formula	activation energy of diffusion (lab-measured) [kcal/mol]
LiF (self-diffusion, for F)	50
BiSe (Fm-3m, rock-salt, for Se, 373 to 473 K)	15.5
Zr0.85Ca0.15O1.85 (for O, 953 to 1173 K)	29.8
Bi2Te3 (for Sb, 533 to 773 K)	24
Fe (for Fe, 1082 to 1178 K)	57.2
Mo (polycrystal, for W, 1973 to 2533 K)	110.4
Fe0.9062Si0.0938 (for Si)	50.82
Cu (for Ag, 728 to 1337 K)	46.6